Experimental results

composition, source, refractive index
"Mg2Ca0.2Fe0.5Al5.3Si4O17.6(OH)2.4 (at 589 nm, yoderite, greatest principal value)", experimental, 1.715
"RbH2PO4 (at 750 nm, in the basal plane)", experimental, 1.5021
"Na3Li3Al2F12 (Ia-3d, at 535 nm, cryolithionite, garnet type)", experimental, 1.3408
Ba2NaNb5O15 (least principal value), experimental, 2.221